Reported measurements

formula	melting point (measured) [°C]
MgO (Fm-3m, periclase)	2840
Cr2O3 (corundum)	2435
Al	659.8
MnZn9	560
V0.3Cr0.7 (minimum melting point of the solid solution series)	1750
Li4SiO4	1250
Na6Pb3(PS4)4 (β, cubic, approximate)	580
Y2O3	2425
RbBO2	860
Ne (solid)	-248.61
LiIO3 (hexagonal)	420
BaHgSnSe4 (orthorhombic, congruent)	712
KMnCl3	490
SnI4(S8)2 (orthorhombic)	101
KPbBi3Se6 (hexagonal)	705
ZrBe5 (incongruent)	1475